Laboratory data

[lab-measured] W (chemisorption, per mole of O2, for O2): heat of adsorption = 194 kcal/mol
[lab-measured] Pt (Fm-3m, (111) face, fcc, for N): heat of adsorption = 127 kcal/mol
[lab-measured] W (for N2): heat of adsorption = 95 kcal/mol
[lab-measured] C (graphite, graphitized carbon black, initial differential heat, approximate, for t-butanol): heat of adsorption = 8.3 kcal/mol
[lab-measured] K0.66Na0.26(AlO2)(SiO2)1.31 (zeolite X, zero coverage, evacuated at 400 C, partly decationized, for C2H6): heat of adsorption = 6.4 kcal/mol
[lab-measured] Ni ((100) face, initial heat, for CO): heat of adsorption = 30 kcal/mol
[lab-measured] Na12Al12Si12O48 (zeolite A, dehydrated zeolite, differential heat at loading 4 cc STP/g, for Ar, 195 to 273 K): heat of adsorption = 3 kcal/mol
[lab-measured] Pt (film, initial heat, low coverage, evaporated film, for O2): heat of adsorption = 70 kcal/mol
[lab-measured] Ir (Fm-3m, (111) face, fcc, for O): heat of adsorption = 93 kcal/mol
[lab-measured] Pd ((111) face, bond energy per adsorbed atom, for H): heat of adsorption = 62 kcal/mol
[lab-measured] Ir ((111) face, desorption energy, for CO): heat of adsorption = 30 kcal/mol
[lab-measured] Pt ((100) face, beta3 state, most strongly bound, for O2): heat of adsorption = 69 kcal/mol
[lab-measured] C (powder, graphite, graphitized carbon black Sterling FTG, isosteric, zero coverage, for C5H12): heat of adsorption = 9.2 kcal/mol
[lab-measured] Pt (for O2): heat of adsorption = 70 kcal/mol
[lab-measured] Pd ((111) face, desorption energy, for CO): heat of adsorption = 30 kcal/mol
[lab-measured] Pd ((111) face, binding energy of adsorbate to surface, for NO): heat of adsorption = 31 kcal/mol
[lab-measured] Pt (fcc, region (210) to (320), for N2): heat of adsorption = 9 kcal/mol
[lab-measured] C (powder, graphite, graphitized carbon black Sterling MTG, isosteric, zero coverage, for C5H12): heat of adsorption = 8.6 kcal/mol
[lab-measured] W (initial heat, per mole of gas molecules, for H2): heat of adsorption = 45 kcal/mol
[lab-measured] Pt ((111) face, for CO): heat of adsorption = 33 kcal/mol
[lab-measured] Mo (for O): heat of adsorption = 146 kcal/mol
[lab-measured] Ag (metal-atom bond strength, relative to free gas atom, for O): heat of adsorption = 80 kcal/mol
[lab-measured] Fe ((111) face, initial, low coverage, for H2): heat of adsorption = 21 kcal/mol
[lab-measured] W ((111) face, desorption activation energy, most tightly bound state, for H2): heat of adsorption = 37 kcal/mol
[lab-measured] Pt ((111) face, initial heat, for H2O): heat of adsorption = 12 kcal/mol
[lab-measured] MnO2 (van der Waals adsorption, below 0 C, for CO): heat of adsorption = 2.6 kcal/mol
[lab-measured] Si (chemisorption, for O2): heat of adsorption = 230 kcal/mol
[lab-measured] Si (film, for O2, 298 K): heat of adsorption = 218 kcal/mol
[lab-measured] Pt ((111) face, bond energy relative to gaseous O atom, for O): heat of adsorption = 85 kcal/mol
[lab-measured] Ru ((100) face, coverage up to 0.6, for CO, 298 K): heat of adsorption = 30 kcal/mol
[lab-measured] W (zero-coverage limit, film or filament, for CO, 298 K): heat of adsorption = 82 kcal/mol
[lab-measured] Ta (film, initial heat at zero coverage, evaporated film, for H2): heat of adsorption = 45 kcal/mol